Researchers measured Fe (α, minimum over crystal directions) and found that its Young's modulus is 125 GPa. When TiAl (P4/mmm, polycrystal, L1_0 (gamma), single-phase, composition off-stoichiometric, as extruded, 1073 K) is measured, the Young's modulus is 133.8 GPa. Researchers measured Si3N4 (ceramic, engineering ceramic, approximate) and found that its Young's modulus is 310 GPa. Researchers measured Cr3C2 (ceramic, self-bonded sintered compact, 298 K) and found that its Young's modulus is 386 GPa.